In the laboratory, UIn0.8Ni4.2 (F-43m, UNi5 type) shows a unit cell of a = 6.87 Å.